- MgO (Fm-3m, rock salt, Hill average of single-crystal constants, 300 K): longitudinal speed of sound (lab-measured) 9.7 km/s
- LiNbO3 (acoustic velocity for backward Brillouin scattering): longitudinal speed of sound (lab-measured) 6.6 km/s
- TlBr (along [100], 293 K): longitudinal speed of sound (lab-measured) 2.2 km/s
- KAlSi3O8 (microcline, along [010]): longitudinal speed of sound (lab-measured) 8.2 km/s
- Ca5(PO4)3F (fluorapatite): longitudinal speed of sound (lab-measured) 6.8 km/s
- MgSiO3 (perovskite, isotropic average, 298 K): longitudinal speed of sound (lab-measured) 11 km/s
- NaCl (Fm-3m, rock salt, Hill average from single-crystal constants, 300 K): longitudinal speed of sound (lab-measured) 4.5 km/s
- Nb: longitudinal speed of sound (lab-measured) 5 km/s
- PbF2 (Fm-3m, fluorite, Hill average of single-crystal constants, 298 K): longitudinal speed of sound (lab-measured) 3.4 km/s
- Al2O3 (ceramic, elastic shock wave velocity, density 3.92 g/cm3): longitudinal speed of sound (lab-measured) 11 km/s
- Pd77.5Ni6Si16.5 (amorphous, 298 K): longitudinal speed of sound (lab-measured) 4.5 km/s
- Sm3Ga5O12 (Ia-3d, garnet, cubic, Hill average of single-crystal constants, 293 K): longitudinal speed of sound (lab-measured) 6.4 km/s